Reported measurements

| compound | formation enthalpy [kcal/mol], measured |
|---|---|
| Na3Hg | -11 |
| (Na2O2)2UO4(H2O)9 (298 K) | -1220 |
| K2Mn(SO4)2(H2O)2 (298 K) | -744 |
| ZrC | -48 |
| Na2SiO3 (298 K) | -360 |
| PbS (298 K) | -22 |
| CrBr2 (298 K) | -72 |
| Mn(NH3)2Cl2 (298 K) | -176 |
| Cd(ClO4)2(H2O)6 (298 K) | -491 |
| PuF4 (298 K) | -414 |
| WO2Br2 (298 K) | -180 |
| Mn2SiO4 (tephroite, 298 K) | -414 |
| Cu2O (298 K) | -41 |
| Al(OH)3 (amorphous, 298 K) | -304 |
| Ni2P (P-62m, Fe2P type, 298 K) | -39 |
| K2S | -92 |
| Ag2S (α, rhombic, 298 K) | -7.6 |
| CaS (crystalline solid, weighted average of several studies, 298.15 K) | -113 |
| Y(ReO4)3 (298 K) | -702 |
| Eu2O3 (298 K) | -394 |
| Te (amorphous, 298 K) | 2.7 |
| Rb2CO3 (298 K) | -270 |
| CaCl2(H2O)6 (298 K) | -623 |
| ZnSb (298 K) | -3.6 |
| CoCl2 (CdI2 type) | -78 |
| NH4CNS | -21 |
| Pr2O3 (298 K) | -444 |
| KF (298 K) | -136 |
| KHS (298 K) | -63 |
| RbH (298 K) | -13 |
| BaS (298 K) | -103 |
| Sb2Se3 (reduced to 298 K from high-temperature data, 298 K) | -33 |